According to lab measurements, InSb (F-43m, zincblende, direct, 300 K) has a band gap of 0.18 eV.

In the laboratory, TiO2 (bulk value, n-type) shows a band gap of 3.05 eV.